Reported measurements

Task: give the experimental result for GaAs (acceptor, from 20 K and 80 K spectra, for Cd).
Answer: defect level above the valence band 34.5 meV

Q: What defect level above the valence band has been measured for ZnTe (acceptor, for Cu)?
A: 150 meV.

Q: What defect level above the valence band has been measured for GaN (acceptor, approximate, for Mg)?
A: 160 meV.

Task: give the experimental result for ZnO (deep acceptor, from zero-phonon energy derived with Huang-Rhys factor, for Na).
Answer: defect level above the valence band 580 meV

Task: give the experimental result for GaAs (acceptor, on As site, for Sn).
Answer: defect level above the valence band 167 meV

Task: give the experimental result for Ge (substitutional acceptor, for Tl).
Answer: defect level above the valence band 13.45 meV

Task: give the experimental result for Si (acceptor, optical ionisation energy, for In).
Answer: defect level above the valence band 156.9 meV

Q: What defect level above the valence band has been measured for Si (acceptor, for Ga)?
A: 74.05 meV.